Ca5(PO4)3Cl (chlorapatite, calculated from lattice constants) | lab-measured | density 3.2 g/cm³
CuPb13Sb7S24 (menaghinite) | lab-measured | density 6.4 g/cm³
U6Ni (theoretical density) | lab-measured | density 18 g/cm³
(NH4)2CuCl4(H2O)2 (tetragonal, 298 K) | lab-measured | density 2 g/cm³